- Ca2Al2O5(H2O)8 (at 589 nm, in the basal plane): refractive index (lab-measured) 1.519
- Al2O3 (at 532 nm, sapphire, 298 K): refractive index (lab-measured) 1.7721